Measured properties

Experiments find that Fe2O3 (powder, γ (maghemite), recording particles, 0.3 x 0.06 um needles) has a saturation magnetisation of 0.4 T. Experiments find that BaFe12O19 (M-type hexagonal ferrite, 298 K) has a saturation magnetisation of 0.465 T. Experiments find that Mn2Ru0.52Ga (film, L2_1, sputtered film on MgO (001), 300 K) has a saturation magnetisation of 0.0163 T. Experiments find that MnAs (0 K) has a saturation magnetisation of 1.09 T.